Experimental results

In the laboratory, DyAs (Fm-3m, NaCl type, 298 K) shows a unit cell of a = 5.79 Å.